Measured properties

| compound | superconducting temperature [K], experimental |
|---|---|
| Pd34Se11 (P21/c) | 2.66 |
| HfV2 (Fd-3m, C15) | 9 |
| Tl2Ba2CuO6 (oxygen excess delta, highest-Tc end of doping series) | 85 |
| Ni0.3135Zr0.6365Ti0.05 (amorphous) | 2.73 |
| Bi2Sr2CaCu2O8 (transition width 4 K) | 82 |
| CeCu2Si2 (sample dependent) | 0.53 |
| Na0.3CoO2(H2O)1.3 (bilayer hydrate, approximate value) | 4.5 |
| La1.8Sr0.2CuO4 (polycrystal, 50% resistive transition, zero field) | 34 |
| Nb0.57Ti0.33Zr0.10 | 9.6 |
| HgBa2CaCu2O6 (P4/mmm, HBCCO-1212, nearly single phase, high pressure synthesis) | 120 |
| AsPd2 (high-temperature phase) | 1.7 |
| OV3Zr3 | 7.5 |
| Tl2Ba2CuO6 (ceramic, 2021) | 80 |
| YBa2Cu2.98Ni0.02O6.94 (ceramic, annealed 800 C in N2, then reoxygenated) | 86 |
| LaAl2 (approximate value) | 3.3 |
| TlBaSrCaCu2O7 (P4/mmm, tetragonal) | 90 |
| YBa2Cu3O7 (optimally doped) | 92 |
| Bi2Sr2CuO6 (onset) | 12 |
| Hg2Ba2Ca2Cu3O10 (Hg-2223, highest reported, nominal oxygen content) | 45 |
| YBa2Cu3O7 (film, approximate, mainly c-axis film on NdGaO3 (001)) | 90 |
| La1.13Ba1.87Cu3O7 (disordered YBa2Cu3O7 type, oxygen content 7+delta) | 60 |
| La1.6Sr0.4CaCu2O6 (326 structure, approximate) | 60 |
| Nb (bcc) | 9.17 |
| Ru (natural isotopic composition) | 0.47 |